Laboratory data

Measurements on BaTiO3 (ceramic) yield a Young's modulus of 92 GPa.

By experiment, one obtains for Fe (approximate) a Young's modulus of 210 GPa.

By experiment, one obtains for Be3Al2Si6O18 (beryl, along c) a Young's modulus of 212.3 GPa.

By experiment, one obtains for Au (minimum over crystal directions) a Young's modulus of 40 GPa.

By experiment, one obtains for Li0.33La0.56TiO3 a Young's modulus of 200 GPa.

Measurements on Li (Im-3m, β (bcc, A2)) yield a Young's modulus of 11.4 GPa.

By experiment, one obtains for SiC (F-43m, zincblende) a Young's modulus of 455 GPa.

Measurements on Ni0.508Ti0.492 (austenite, superelastic Nitinol, 296 K) yield a Young's modulus of 62 GPa.

Measurements on Al2O3 (ceramic, commercial grade AD-995, 298 K) yield a Young's modulus of 372 GPa.

By experiment, one obtains for ZnS (CVD) a Young's modulus of 74.5 GPa.

By experiment, one obtains for Zr (α (hcp)) a Young's modulus of 90 GPa.

By experiment, one obtains for Ni (fcc, derived from single-crystal elastic constants, along [111]) a Young's modulus of 303 GPa.

By experiment, one obtains for (ZrO2)0.92(Y2O3)0.08 (ceramic, cubic, 95% dense, microwave sintered) a Young's modulus of 198 GPa.

Measurements on Al2O3 (R-3c, corundum) yield a Young's modulus of 414 GPa.

By experiment, one obtains for Re (hcp, approximate, worked material) a Young's modulus of 460.91 GPa.

Measurements on Cu (polycrystal, typical value, isotropic, 298 K) yield a Young's modulus of 110 GPa.

Measurements on Co0.5228Al0.4750 (Pm-3m, polycrystal, B2, 998 K) yield a Young's modulus of 241 GPa.

Measurements on W (isotropic) yield a Young's modulus of 411 GPa.

Measurements on Ti (P63/mmc, hcp) yield a Young's modulus of 101.99 GPa.

Measurements on Cd (473 K) yield a Young's modulus of 39.23 GPa.

Measurements on Rh (fcc, 298 K) yield a Young's modulus of 394 GPa.

By experiment, one obtains for Ti (pure) a Young's modulus of 106.9 GPa.

Measurements on Fe (Im-3m, polycrystal, bcc, random grain orientation) yield a Young's modulus of 205 GPa.

Measurements on Bi2Se3 (film, thin film on sapphire, approximate value) yield a Young's modulus of 58.6 GPa.